Measurements on ZnO (film, 8.1e+20 carriers per cm³, Ga-doped, MBE-grown at 800 C, Hall) yield an electron mobility of 42 cm²/(V s).